Reported measurements

ThS by measurement -> unit cell a = 5.683 Å
Li2UO4 by measurement -> unit cell a = 10.547 Å, b = 6.065 Å, c = 5.134 Å
DyCoGe (TiNiSi type) by measurement -> unit cell a = 6.886 Å, b = 4.204 Å, c = 7.256 Å
CuInSe2 (sphalerite) by measurement -> unit cell a = 5.8 Å
Ca(OH)2 (P-3m1, CdI2 type) by measurement -> unit cell a = 3.59 Å, c = 4.92 Å
LiFe0.5Mn0.5O2 (LiFeO2 type (NaCl superstructure or random)) by measurement -> unit cell a = 4.184 Å
AlAs (F-43m, zinc blende) by measurement -> unit cell a = 5.639 Å
AuAl (monoclinic) by measurement -> unit cell a = 6.4 Å, b = 3.33 Å, c = 6.32 Å
Au0.96In0.04 (powder, quenched solid solution, annealed powder, 288.3 K) by measurement -> unit cell a = 4.088 Å
Al12Mo (Im-3, cubic) by measurement -> unit cell a = 7.582 Å
Al2O3 (γ, contains trace water) by measurement -> unit cell a = 8.01 Å, c = 7.73 Å
Dy2NiMoO6 (rock-salt-ordered double perovskite) by measurement -> unit cell a = 5.242 Å, b = 5.547 Å, c = 7.503 Å